{"formula": "Sb", "source": "experimental", "density [g/cm³]": 6.61}
{"formula": "Br2 (solid)", "source": "experimental", "density [g/cm³]": 4.05}
{"formula": "HoI3 (hexagonal)", "source": "experimental", "density [g/cm³]": 5.4}
{"formula": "Rb3AgGe4Se10(H2O)2 (tetragonal, calculated from X-ray cell)", "source": "experimental", "density [g/cm³]": 4.009}
{"formula": "Nd4(GeS4)3 (trigonal, X-ray density)", "source": "experimental", "density [g/cm³]": 4.606}
{"formula": "CaSiO3 (powder, wollastonite)", "source": "experimental", "density [g/cm³]": 2.85}
{"formula": "La3Ga5.5Nb0.5O14 (langasite type)", "source": "experimental", "density [g/cm³]": 6.029}
{"formula": "MgO (ceramic, typical dense refractory, porosity 0-5%)", "source": "experimental", "density [g/cm³]": 3.58}
{"formula": "KAlSi3O8 (orthoclase, specific gravity)", "source": "experimental", "density [g/cm³]": 2.57}
{"formula": "InTe (298 K)", "source": "experimental", "density [g/cm³]": 6.29}
{"formula": "CrN (Fm-3m, rock salt (B1), calculated from X-ray lattice constant)", "source": "experimental", "density [g/cm³]": 6.14}
{"formula": "Au2.89Ag0.29Hg1.99 (P63/mmc, weishanite)", "source": "experimental", "density [g/cm³]": 18.17}
{"formula": "CaHAsO4 (P-1, weilite)", "source": "experimental", "density [g/cm³]": 3.48}
{"formula": "GdCo5 (P6/mmm, CaCu5 type, X-ray density)", "source": "experimental", "density [g/cm³]": 8.828}
{"formula": "CaBePO4(OH) (hydroxylherderite)", "source": "experimental", "density [g/cm³]": 2.95}
{"formula": "CaSb10O10S6 (C2/c, sarabauite, X-ray density from cell)", "source": "experimental", "density [g/cm³]": 4.99}
{"formula": "Ti2S3", "source": "experimental", "density [g/cm³]": 3.67}
{"formula": "PtI4 (I41/a)", "source": "experimental", "density [g/cm³]": 6.064}
{"formula": "LiAl(PO4)F (amblygonite, specific gravity of mineral)", "source": "experimental", "density [g/cm³]": 3}
{"formula": "NaCa2Si3O8(OH) (pectolite, given as specific gravity)", "source": "experimental", "density [g/cm³]": 2.86}
{"formula": "Pb5Ge3O11 (hexagonal, 293 K)", "source": "experimental", "density [g/cm³]": 7.29}
{"formula": "V3Si (Pm-3n, A15)", "source": "experimental", "density [g/cm³]": 5.71}
{"formula": "PrSmPbSi2S8 (trigonal, calculated from lattice parameters)", "source": "experimental", "density [g/cm³]": 4.416}
{"formula": "Fe7Si (initial density of shock-wave samples)", "source": "experimental", "density [g/cm³]": 7.49}